[lab-measured] PbNi0.04Zn0.0267Nb0.1333Zr0.4Ti0.4O3 (ceramic, permittivity maximum, diffuse transition): ferroelectric Curie temperature = 302 °C
[lab-measured] Pb2KNb5O15 (Amm2, orthorhombic tungsten bronze, approximate): ferroelectric Curie temperature = 460 °C
[lab-measured] NaH3(SeO3)2 (phase II to I transition): ferroelectric Curie temperature = -79 °C
[lab-measured] K3Li2Nb5O15 (tungsten bronze): ferroelectric Curie temperature = 430 °C
[lab-measured] NaBa2Nb5O15 (tungsten bronze, approximate): ferroelectric Curie temperature = 560 °C
[lab-measured] LiTaO3 (congruent (Li-deficient) composition, approximate): ferroelectric Curie temperature = 600 °C
[lab-measured] Ba0.85Ca0.15Zr0.1Ti0.9O3 (ceramic, doped with 0.3 wt% Li2CO3): ferroelectric Curie temperature = 80 °C
[lab-measured] Sr4NaLiNb10O30 (tetragonal tungsten bronze): ferroelectric Curie temperature = 260 °C
[lab-measured] Sr0.75Ba0.25Nb2O6 (tetragonal tungsten bronze): ferroelectric Curie temperature = 40 °C
[lab-measured] BaTiO3 (perovskite, approximate, cubic to tetragonal on cooling): ferroelectric Curie temperature = 120 °C
[lab-measured] K0.5Na0.5Nb0.97Sb0.03O3 (ceramic, perovskite, textured, F001 97%): ferroelectric Curie temperature = 352 °C
[lab-measured] Pb0.99Mo0.01Zr0.57Ti0.42O3 (ceramic, sintered in air): ferroelectric Curie temperature = 385 °C